Laboratory data

compound & method & unit cell \\
\hline
Pr(Rh0.85Ru0.15)4B4 (I41/acd, LuRu4B4 type) & experiment & a = 7.543 Å, c = 14.995 Å \\